Measured properties

formula, source, density [g/cm³]
"CsRh(SO4)2(H2O)12 (orange crystals, 293 K)", lab-measured, 2.22
Zn3(AsO4)2(H2O)8 (koettigite), lab-measured, 3.3
"Co0.66Ni0.33O (powder, theoretical (X-ray) density, slightly cation-deficient solid solution)", lab-measured, 6.564
"Sn12Sb2Te15 (cubic, quenched metastable high-temperature phase)", lab-measured, 6.411
BeSO4 (298 K), lab-measured, 2.4
SiO2 (β-tridymite), lab-measured, 2.24
NaI (Tl-doped), lab-measured, 3.7
"YBr3 (R-3, FeCl3 type)", lab-measured, 3.95
"BaFe12O19 (P63/mmc, magnetoplumbite, M, 298 K)", lab-measured, 5.28
SrI2 (298 K), lab-measured, 4.4
"Fe83B17 (amorphous, 298 K)", lab-measured, 7.55
As2O3 (octahedral), lab-measured, 3.85
LiNi0.8Co0.2O2, lab-measured, 4.78
"LuN (cubic, 298 K)", lab-measured, 11.6
"CaF2 (cubic, 293 K)", lab-measured, 3.18
SiC, lab-measured, 3.25
"LiF (Cr-doped, yellow)", lab-measured, 2.64
FeBe5, lab-measured, 3.289
"FeSbS (P21/c, gudmundite, calculated from measured X-ray cell)", lab-measured, 6.91
"Ag0.81Ce3SnS7 (hexagonal, 450 K)", lab-measured, 5.112
Ge4As2Te7 (trigonal), lab-measured, 6.3
"KAlSiO4 (kalsilite, hexagonal, 293 K)", lab-measured, 2.59
CeCl3(H2O)7, lab-measured, 2.25
Au, lab-measured, 19.25